Reported measurements

MnO2 (1s, for O) was studied experimentally, and its core-level binding energy equals 529.2 eV.

As measured, Cd2SnO4 (film, spinel, 3d5/2, C 1s at 284.6 eV, film also contains SnO2, for Cd) is found to have a core-level binding energy of 404.9 eV.